Laboratory data

As measured, CsBr (for Br) is found to have a vacancy migration energy of 6 kcal/mol.
As measured, KCl (for K) is found to have a vacancy migration energy of 16 kcal/mol.
LiF (for F) was studied experimentally, and its vacancy migration energy equals 15 kcal/mol.
LiCl (cation vacancy, for Li) was studied experimentally, and its vacancy migration energy equals 9 kcal/mol.
KBr (for Br) was studied experimentally, and its vacancy migration energy equals 21 kcal/mol.
As measured, KCl (cation vacancy, for K) is found to have a vacancy migration energy of 18 kcal/mol.